{"formula": "Cs2SnI6 (cubic, p-type, doped with Sn2+, Hall)", "source": "measured", "hole mobility [cm²/(V s)]": 42}
{"formula": "GaP (intrinsic, nominal value, 298 K)", "source": "measured", "hole mobility [cm²/(V s)]": 150}
{"formula": "GaAs (film, 1.1e+20 carriers per cm³, p-type, carbon-doped, Hall, 300 K)", "source": "measured", "hole mobility [cm²/(V s)]": 55}
{"formula": "CdS0.20Te0.80 (film, p-type, co-sputtered, Hall)", "source": "measured", "hole mobility [cm²/(V s)]": 3.17}
{"formula": "CrSi2 (hexagonal CrSi2 type, 300 K)", "source": "measured", "hole mobility [cm²/(V s)]": 10}
{"formula": "Tl6SeI4", "source": "measured", "hole mobility [cm²/(V s)]": 81}
{"formula": "Sb2Te3 (film, 2.1e+19 carriers per cm³, 121 nm thick (00l)-oriented polycrystalline MBE film, Hall, 298 K)", "source": "measured", "hole mobility [cm²/(V s)]": 305}
{"formula": "SiC (3C, Hall, 300 K)", "source": "measured", "hole mobility [cm²/(V s)]": 20}
{"formula": "LaOCuTe (P4/nmm, ZrCuSiAs type)", "source": "measured", "hole mobility [cm²/(V s)]": 80}
{"formula": "Hg0.77Cd0.23Te (film, 1.3e+16 carriers per cm³, p-type, approximate, grown on Si-based substrate, Hall, 77 K)", "source": "measured", "hole mobility [cm²/(V s)]": 500}
{"formula": "Si (p-type, compensated, total dopant density 1e16 cm-3, read from chart, 400 K)", "source": "measured", "hole mobility [cm²/(V s)]": 220}
{"formula": "PbS (300 K)", "source": "measured", "hole mobility [cm²/(V s)]": 1000}
{"formula": "InAs (highest reported, 300 K)", "source": "measured", "hole mobility [cm²/(V s)]": 460}
{"formula": "PbS (Fm-3m, halite, 298 K)", "source": "measured", "hole mobility [cm²/(V s)]": 1000}
{"formula": "InSb (293 K)", "source": "measured", "hole mobility [cm²/(V s)]": 500}
{"formula": "Cu2ZnSnS4 (film, 1e+14 carriers per cm³, kesterite, approximate, annealed in S at 570 C, Cu-poor Zn-rich film, Hall)", "source": "measured", "hole mobility [cm²/(V s)]": 1}
{"formula": "PbSe (listed as (light) hole mobility, 298 K)", "source": "measured", "hole mobility [cm²/(V s)]": 1500}
{"formula": "GaAs (1e+19 carriers per cm³, doping density 1e19 cm-3)", "source": "measured", "hole mobility [cm²/(V s)]": 80}
{"formula": "InSb (bulk)", "source": "measured", "hole mobility [cm²/(V s)]": 850}
{"formula": "C (Fd-3m, diamond)", "source": "measured", "hole mobility [cm²/(V s)]": 1700}
{"formula": "Si (majority carrier, 298 K)", "source": "measured", "hole mobility [cm²/(V s)]": 400}
{"formula": "GaAs (film, 1.9e+19 carriers per cm³, p-type, MLE grown at 600 C, no illumination, Hall)", "source": "measured", "hole mobility [cm²/(V s)]": 56}
{"formula": "CdS (drift, 300 K)", "source": "measured", "hole mobility [cm²/(V s)]": 50}
{"formula": "Cu2O (Pn-3m)", "source": "measured", "hole mobility [cm²/(V s)]": 100}